Values from experiment

As measured, Hg5In2Te8 (77 K) is found to have a Debye temperature of 142 K. As measured, Sn (I41/amd, film, white tin, from resistance ratio between 293 and 78 K, resistivity, 78 to 293 K) is found to have a Debye temperature of 187 K. As measured, Sr (Fm-3m, fcc, calorimetric) is found to have a Debye temperature of 140 K. As measured, Ir (from specific heat between half and 1.5 times theta, calorimetric) is found to have a Debye temperature of 285 K. As measured, Ge (300 K) is found to have a Debye temperature of 406 K. MgB2 (from fields 0-9 T, calorimetric) was studied experimentally, and its Debye temperature equals 1050 K. As measured, Sr (Debye fit near T = 0.3 theta, calorimetric) is found to have a Debye temperature of 170 K. As measured, LaN (Fm-3m, B1, computed per mole of metal atoms only, calorimetric) is found to have a Debye temperature of 300 K.